Values from experiment

Li0.33La0.56TiO3 (P4/mmm, tetragonal perovskite) | experimental | unit cell a = 3.874 Å, c = 7.746 Å
Ca2SiO4 (γ (orthorhombic), pure) | experimental | unit cell a = 5.083 Å, c = 6.773 Å
Co (cubic binder phase, zero W and C content) | experimental | unit cell a = 3.548 Å
PaAs | experimental | unit cell a = 5.756 Å
Mg3Si2O5(OH)4 (chrysotile, approximate) | experimental | unit cell a = 5.3 Å, b = 9.2 Å, c = 14.6 Å
NiTe (hexagonal) | experimental | unit cell a = 3.965 Å, c = 5.365 Å
CaAl2Si4O12(H2O)2 (wairakite, tetragonal cell) | experimental | unit cell a = 13.69 Å, c = 13.56 Å
MgI2 (P-3m1) | experimental | unit cell a = 4.148 Å, c = 6.894 Å